Reported measurements

[measured] Fe2O3 (γ, maghemite, defect inverse spinel): saturation magnetisation = 0.511 T
[measured] Fe97Si3 (polycrystal, isotropic (non-textured)): saturation magnetisation = 2 T
[measured] Mn0.5Zn0.5Fe2O4: saturation magnetisation = 0.38 T
[measured] Y3Fe5O12 (garnet, 300 K): saturation magnetisation = 0.163 T
[measured] Fe0.937Si0.063: saturation magnetisation = 2.02 T
[measured] Eu1.9Gd1.1Al0.5Fe4.5O12 (garnet, 298 K): saturation magnetisation = 0.016 T
[measured] Fe (pure iron, extrapolated from 150-845 Oe): saturation magnetisation = 2.11 T
[measured] MgFe2O4: saturation magnetisation = 0.15 T
[measured] CuFe2O4 (298 K): saturation magnetisation = 0.17 T
[measured] Fe0.815Al0.185 (slow-cooled to room temperature): saturation magnetisation = 1.56 T
[measured] GdCo2 (Fd-3m, MgCu2 type, 298 K): saturation magnetisation = 0.503 T
[measured] Y3Fe5O12 (garnet, 295 K): saturation magnetisation = 0.18 T
[measured] Fe0.942Si0.058 (silicon steel, 3 wt% Si): saturation magnetisation = 2 T
[measured] Co0.81Cr0.19 (film, hcp, 100 nm sputtered film on Si): saturation magnetisation = 0.565 T
[measured] Y3Fe5O12 (Ia-3d, garnet, 298 K): saturation magnetisation = 0.176 T
[measured] Ni (298 K): saturation magnetisation = 0.603 T
[measured] Fe0.7Co0.3 (Im-3m, bcc): saturation magnetisation = 2.463 T
[measured] Y3Fe4GaO12 (garnet): saturation magnetisation = 0.0452 T
[measured] Ni (polycrystal, fcc, 298 K): saturation magnetisation = 0.617 T
[measured] Y2.54Gd0.46Fe3.95Ga1.05O12 (Ia-3d, film, garnet, 298 K): saturation magnetisation = 0.014 T
[measured] (Ni0.8Fe0.2)0.90Gd0.10 (film, 30 nm sputtered film on glass, Ta cap): saturation magnetisation = 0.527 T
[measured] Sm2Fe17N2.5 (298 K): saturation magnetisation = 1.55 T
[measured] Lu2Co17 (P63/mmc, Th2Ni17 type, 4.2 K): saturation magnetisation = 1.33 T
[measured] Fe0.93Al0.07 (nominal 3.5% Al by weight): saturation magnetisation = 1.898 T